Experimental results

| composition | diffusion prefactor D0 [cm²/s], experimental |
|---|---|
| Pd80Si20 (amorphous, hydrogen content unknown, for H) | 0.003 |
| Si (neutral-vacancy component of diffusivity, for Sb) | 0.214 |
| Si (intrinsic, single-positive-vacancy component, for B) | 166.3 |
| Cr0.215Fe0.452Ni0.333 (polycrystal, for Cr, 1298 to 1548 K) | 1.95 |
| Fe0.98Ti0.02 (polycrystal, for Fe, 1273 to 1673 K) | 0.56 |
| (ZrO2)0.97(Y2O3)0.03 (tetragonal, lattice diffusion, near 1400 C, for Zr, 1673 K) | 5 |
| Fe (Fm-3m, γ, fcc, for Ni) | 1.09 |
| Si (intrinsic (low dopant concentration), for As) | 60 |
| Nb0.35U0.65 (polycrystal, for Nb, 1323 to 1493 K) | 0.031 |
| Zr (β, 0-41 at.% H, for H, 1033 to 1283 K) | 0.0053 |
| Be0.33Cu0.67 (β, intrinsic diffusion, approximate composition, for Be) | 0.035 |
| GaAs (slow diffusion component, for Ag) | 0.0025 |
| Fe (α, for S, 973 to 1173 K) | 35 |
| AgCl (for Fe) | 15.1 |
| Ti (polycrystal, beta, low-energy term of two-exponential fit, for V, 1173 to 1818 K) | 0.00031 |
| Al0.481Li0.519 (polycrystal, for Li, 300 to 368 K) | 2.34e-06 |